Experimental results

Nb (Im-3m, polycrystal, bcc, commercial purity, 298 K) by measurement -> Poisson's ratio 0.38
Si3N4 (approximate value, 298 K) by measurement -> Poisson's ratio 0.24
Cu (mean of various sources) by measurement -> Poisson's ratio 0.35
As2Se3 (amorphous) by measurement -> Poisson's ratio 0.29
AgCl (rocksalt) by measurement -> Poisson's ratio 0.41
Si (film, polysilicon film, approximate) by measurement -> Poisson's ratio 0.23
Si (film, polycrystalline silicon) by measurement -> Poisson's ratio 0.23
Ca5(PO4)3Cl (powder, apatite, synthetic, isotropic compact, extrapolated from high pressure to full density) by measurement -> Poisson's ratio 0.27
Al2O3 (sapphire) by measurement -> Poisson's ratio 0.29
NbC0.97 (used for 600 C calculation) by measurement -> Poisson's ratio 0.21
CrFeCoNi (polycrystal, fcc) by measurement -> Poisson's ratio 0.28
Au (polycrystal, commercial purity, 298 K) by measurement -> Poisson's ratio 0.42
Ba8Cu5Si25Ge16 (298 K) by measurement -> Poisson's ratio 0.22
C (diamond, treated as isotropic solid) by measurement -> Poisson's ratio 0.068
SiC (polycrystal, β, cubic, chemical vapor deposited) by measurement -> Poisson's ratio 0.16
Pt (Fm-3m, fcc (A1)) by measurement -> Poisson's ratio 0.4
AlN by measurement -> Poisson's ratio 0.26
SiO2 (amorphous, fused quartz) by measurement -> Poisson's ratio 0.18
TiB2 (298 K) by measurement -> Poisson's ratio 0.093
BeO (polycrystal, 298 K) by measurement -> Poisson's ratio 0.2
CaF2 (Fm-3m, fluorite, from stiffness constants, along [100]) by measurement -> Poisson's ratio 0.21
Zr0.92Y0.16O2.08 (ceramic, 8YSZ, dense) by measurement -> Poisson's ratio 0.32
Co (hcp, transverse strain also in basal plane; derived from single-crystal elastic constants, in the basal plane) by measurement -> Poisson's ratio 0.49
Si3N4 (amorphous, film) by measurement -> Poisson's ratio 0.25
NaI (Fm-3m) by measurement -> Poisson's ratio 0.28
Ba by measurement -> Poisson's ratio 0.28
NaCl (halite) by measurement -> Poisson's ratio 0.25
Fe2SiO4 (olivine, Hill average of single-crystal constants, 298 K) by measurement -> Poisson's ratio 0.34
SiC (ceramic, cubic, polycrystal average computed from measured single-crystal data, 293 K) by measurement -> Poisson's ratio 0.18
Si3N4 (amorphous, film, PECVD) by measurement -> Poisson's ratio 0.25
UO2 (ceramic, derived from measured E and G, 298 K) by measurement -> Poisson's ratio 0.32
Ni (commercially pure nickel (Ni 200), 373 K) by measurement -> Poisson's ratio 0.28